V3Re
Band gap: 0 eV

Mo2Re
Band gap: 0 eV